Task: give the experimental result for C (enthalpy of atomization from standard state).
Answer: cohesive energy 716.8 kJ/mol

Q: What cohesive energy has been measured for La (atomization enthalpy at 298 K, 298 K)?
A: 431 kJ/mol.

Task: give the experimental result for W (standard sublimation enthalpy, 298 K).
Answer: cohesive energy 851 kJ/mol

Q: What cohesive energy has been measured for Er (enthalpy of atomization from standard state, 298 K)?
A: 317 kJ/mol.

Task: give the experimental result for V (heat of atomization at 25 C, 298 K).
Answer: cohesive energy 515 kJ/mol

Task: give the experimental result for Rb (sublimation enthalpy to atoms at 298 K, 298 K).
Answer: cohesive energy 82 kJ/mol

Task: give the experimental result for Rb.
Answer: cohesive energy 82.8 kJ/mol

Task: give the experimental result for Ag (heat of sublimation at 0 K, 0 K).
Answer: cohesive energy 284 kJ/mol

Task: give the experimental result for Pu (enthalpy of atomization at 298 K, from standard state, 298 K).
Answer: cohesive energy 364.4 kJ/mol

Task: give the experimental result for Be (enthalpy of atomization at 298 K, from standard state, 298 K).
Answer: cohesive energy 324.3 kJ/mol

Task: give the experimental result for Au (enthalpy of atomisation).
Answer: cohesive energy 368.2 kJ/mol

Q: What cohesive energy has been measured for Pd (standard enthalpy of atomisation at 298.15 K, 298 K)?
A: 378.2 kJ/mol.

Q: What cohesive energy has been measured for Cd (standard atomisation enthalpy at 298 K, 298 K)?
A: 112 kJ/mol.

Q: What cohesive energy has been measured for Rh (enthalpy of atomisation at 298 K, from standard state, 298 K)?
A: 557 kJ/mol.

Q: What cohesive energy has been measured for Mg (heat of sublimation at 0 K, 0 K)?
A: 145 kJ/mol.

Task: give the experimental result for Sb (0 K).
Answer: cohesive energy 265 kJ/mol

Task: give the experimental result for Tc (enthalpy of atomisation).
Answer: cohesive energy 660 kJ/mol

Q: What cohesive energy has been measured for Ru (enthalpy of atomisation at 298 K, 298 K)?
A: 656.8 kJ/mol.

Q: What cohesive energy has been measured for Zn (atomisation enthalpy at 298 K from standard-state element, 298 K)?
A: 130.4 kJ/mol.

Task: give the experimental result for Re (enthalpy of formation of monatomic gas at 298 K, 298 K).
Answer: cohesive energy 775.7 kJ/mol

Q: What cohesive energy has been measured for Mo (enthalpy of atomization)?
A: 659 kJ/mol.

Q: What cohesive energy has been measured for Au (sublimation enthalpy to atoms)?
A: 368.2 kJ/mol.

Task: give the experimental result for Pu (enthalpy of formation of monatomic gas).
Answer: cohesive energy 352 kJ/mol

Task: give the experimental result for Ta (standard enthalpy of atomisation at 298.15 K, 298 K).
Answer: cohesive energy 782 kJ/mol